Experimental results

Q: What bulk modulus has been measured for Ag0.976Zn0.024 (from (C11+2C12)/3)?
A: 103.2 GPa.

Q: What bulk modulus has been measured for K (0 K)?
A: 3.67 GPa.

Task: give the experimental result for Te (isothermal, 298 K).
Answer: bulk modulus 23 GPa

Task: give the experimental result for GaN (P63mc, wurtzite, bulk material).
Answer: bulk modulus 187 GPa

Task: give the experimental result for NaCl (adiabatic, 600 K).
Answer: bulk modulus 21.7 GPa

Q: What bulk modulus has been measured for Fe (bcc)?
A: 160 GPa.

Task: give the experimental result for Fe2SiO4 (Fd-3m, γ (spinel), isothermal, K' fixed at 4.0, 298 K).
Answer: bulk modulus 212 GPa

Task: give the experimental result for NaI (polycrystal, 298 K).
Answer: bulk modulus 16 GPa